Measured properties

As measured, Tm (P63/mmc, hcp, along c) is found to have a unit cell of c = 5.554 Å.

As measured, MgSO4(H2O)7 (epsomite) is found to have a unit cell of a = 11.887 Å, b = 12.013 Å, c = 6.861 Å.

Eu2GeSe4 (powder, α, monoclinic, 296 K) was studied experimentally, and its unit cell equals a = 6.964 Å, b = 7.055 Å, c = 8.4 Å.

Lu5Ir4Si10 (P4/mbm, Sc5Co4Si10 type) was studied experimentally, and its unit cell equals a = 12.475 Å, c = 4.171 Å.